Measured properties

Task: give the experimental result for Fe3B7O13Cl (R3c, congolite).
Answer: density 3.44 g/cm³